PbCuAsS3 (at 481 nm, seligmannite, natural mineral, As partly replaced by Sb, least principal value) was studied experimentally, and its reflectance equals 32.1 %.